Experiments find that ZrSiO4 (zircon, natural crystal with some impurity, in the basal plane, 318.7 K) has a thermal conductivity of 0.0401 W/(cm K).
Experiments find that PbS (Fm-3m, rocksalt, 298 K) has a thermal conductivity of 0.029 W/(cm K).
Experiment gives C (Fd-3m, diamond, high purity, 298 K) a thermal conductivity of 23.2 W/(cm K).
Experiment gives Fe (purity at least 99.9%, 2 K) a thermal conductivity of 1.49 W/(cm K).
Experiment gives S (orthorhombic, along c, 82 K) a thermal conductivity of 0.0058 W/(cm K).
Experiment gives Ge (diamond, 300 K) a thermal conductivity of 0.64 W/(cm K).
Experiment gives Pb (70 K) a thermal conductivity of 0.415 W/(cm K).
Experiments find that Ni (purity at least 99.9%, 1 K) has a thermal conductivity of 0.64 W/(cm K).
Experiments find that InAs has a thermal conductivity of 0.28 W/(cm K).
Experiments find that Ho (provisional value, in the basal plane, 298.2 K) has a thermal conductivity of 0.138 W/(cm K).
Experiments find that Nb (70 K) has a thermal conductivity of 0.61 W/(cm K).
Experiment gives Ge (sample resistivity 0.0010 ohm cm) a thermal conductivity of 0.636 W/(cm K).
Experiment gives C (Fd-3m, diamond, synthetic type IIA, from measured diffusivity, 298 K) a thermal conductivity of 22.3 W/(cm K).
Experiments find that Pb (purity at least 99.9%, 500 K) has a thermal conductivity of 0.325 W/(cm K).
Experiment gives AgGaS2 a thermal conductivity of 0.015 W/(cm K).
Experiments find that Mo (298 K) has a thermal conductivity of 1.5 W/(cm K).